Experiments find that Ca12Al14O33 (cubic, may contain some hydroxyl) has a density of 2.69 g/cm³.
Experiment gives Ca(N3)2 (Fddd) a density of 2.2 g/cm³.
Experiment gives (NH4)2Te(S2O3)2 (P21/c, monoclinic) a density of 2.35 g/cm³.
Experiment gives Zn2Fe(SO4)3(H2O)18 (Zn:Fe = 2:1) a density of 2.031 g/cm³.
Experiments find that Au0.703Cu0.297 (298 K) has a density of 16.81 g/cm³.
Experiments find that CsCdLuTe3 (orthorhombic, X-ray density) has a density of 6.106 g/cm³.
Experiments find that SiO2 (low quartz (trigonal, called β in source)) has a density of 2.65 g/cm³.
Experiment gives K2Mg(SO4)2(H2O)6 (schönite) a density of 2.03 g/cm³.
Experiment gives SiO2 (hexagonal) a density of 2.7 g/cm³.
Experiment gives TlF a density of 8.2 g/cm³.
Experiments find that Pb2SiO4 (amorphous) has a density of 7.1 g/cm³.
Experiments find that BaZrSi3O9 (P-6c2, powder, benitoite structure, X-ray density) has a density of 3.85 g/cm³.
Experiments find that I (initial density of shock specimen) has a density of 4.93 g/cm³.
Experiments find that Zn2SiO4 (rhombohedral) has a density of 4.2 g/cm³.
Experiments find that Cs2MnCl4(H2O)2 (P-1) has a density of 3.25 g/cm³.
Experiment gives CaSO4 (whisker) a density of 2.96 g/cm³.